Laboratory data

[measured] ThO2 (300 to 496 K): linear thermal expansion coefficient = 7.8 10⁻⁶/K
[measured] La0.6Sr0.4FeO3 (perovskite, temperature range not clearly stated): linear thermal expansion coefficient = 16.3 10⁻⁶/K
[measured] Be (P63/mmc, hcp, 473 to 1073 K): linear thermal expansion coefficient = 17.4 10⁻⁶/K
[measured] Bi1Tb2Fe4.5Ga0.5O12 (film, garnet): linear thermal expansion coefficient = 11 10⁻⁶/K
[measured] ZrB2 (ceramic, 298 to 1273 K): linear thermal expansion coefficient = 6.9 10⁻⁶/K
[measured] Er (P63/mmc, hcp, in the basal plane): linear thermal expansion coefficient = 7.5 10⁻⁶/K
[measured] SiC (ceramic, technical ceramic, density 3.1 g/cm3): linear thermal expansion coefficient = 5 10⁻⁶/K
[measured] Mg (P63/mmc, hcp (A3), along c, 350 K): linear thermal expansion coefficient = 28 10⁻⁶/K
[measured] TiB2 (film, CVD coating, 298 K): linear thermal expansion coefficient = 6.6 10⁻⁶/K
[measured] Sm2Zr2O7 (1473 K): linear thermal expansion coefficient = 10.8 10⁻⁶/K
[measured] Ho (hcp): linear thermal expansion coefficient = 11.2 10⁻⁶/K
[measured] Cu (commercially pure copper, 293 to 373 K): linear thermal expansion coefficient = 17.2 10⁻⁶/K
[measured] Te (trigonal, along c, 298 K): linear thermal expansion coefficient = -1.7 10⁻⁶/K
[measured] Mg (500 K): linear thermal expansion coefficient = 29.1 10⁻⁶/K
[measured] Au (fcc, 293 to 373 K): linear thermal expansion coefficient = 14.4 10⁻⁶/K
[measured] Si (Fd-3m, diamond, 298 to 1073 K): linear thermal expansion coefficient = 3.59 10⁻⁶/K